formula, source, refractive index
"Mg3(BO3)2 (at 589 nm, kotoite, greatest principal value)", experimental, 1.67
"Na2H2P2O7 (at 589 nm, least principal value)", experimental, 1.51
"AlN (at 250 nm, in the basal plane, 300 K)", experimental, 2.408
"CdS (at 633 nm, hexagonal, point group 6mm, in the basal plane)", experimental, 2.46
"LiIO3 (at 633 nm, along c)", experimental, 1.74
"NaCaAlF6(H2O) (at 589 nm, middle principal value)", experimental, 1.413
"Sr(NO3)2 (at 589.3 nm, 293 K)", experimental, 1.567
"C (Fd-3m, at 546.1 nm, diamond, type IIA)", experimental, 2.4237